Reported measurements

Q: What defect level below the conduction band has been measured for Si (single donor, negative-U defect, for interstitial B)?
A: 0.13 eV.

Q: What defect level below the conduction band has been measured for GaAs (film, n-type, liquid-gallium grown epitaxial, for Fe)?
A: 0.94 eV.

Q: What defect level below the conduction band has been measured for Si (for vacancy-oxygen complex (A-centre))?
A: 0.17 eV.

Q: What defect level below the conduction band has been measured for Si (electron trap, for Fe2V2 complex (two interstitial Fe + divacancy))?
A: 0.22 eV.

Q: What defect level below the conduction band has been measured for ZnO (ceramic, electron trap L2 in doped varistor ceramic, for Zn interstitial)?
A: 0.25 eV.

Q: What defect level below the conduction band has been measured for GaAs (simple donor, ionization energy, for Si)?
A: 0.006 eV.

Task: give the experimental result for Si (donor (+/0), substitutional, for Au).
Answer: defect level below the conduction band 0.8 eV

Task: give the experimental result for AlN (donor, activation energy, for Si).
Answer: defect level below the conduction band 0.32 eV

Q: What defect level below the conduction band has been measured for Si (double donor, D0 to D+, for S)?
A: 0.32 eV.

Task: give the experimental result for GaP (isoelectronic trap, nearest-neighbour pair, for Cd-O pair).
Answer: defect level below the conduction band 0.4 eV

Task: give the experimental result for Si (double donor, singly ionized Te+, substitutional, for Te).
Answer: defect level below the conduction band 0.41 eV

Task: give the experimental result for SiC (4H, acceptor, doubly negative vacancy, one of two inequivalent sites (h or k), n-type, activation energy for electron emission, for C vacancy).
Answer: defect level below the conduction band 0.58 eV

Task: give the experimental result for TiO2 (donor, triply ionised interstitial, approximate, for Ti interstitial).
Answer: defect level below the conduction band 1.5 eV

Task: give the experimental result for Si (acceptor, VOH(0/-), H-implanted, for vacancy-oxygen-hydrogen complex (VOH)).
Answer: defect level below the conduction band 0.32 eV

Task: give the experimental result for GaP (F-43m, zincblende, donor, P site, for Se).
Answer: defect level below the conduction band 0.1 eV

Q: What defect level below the conduction band has been measured for KBr (thermal ionization energy of the metastable shallow state, not the F center ground state, for F center with shallowly trapped extra electron (bound polaron))?
A: 0.17 eV.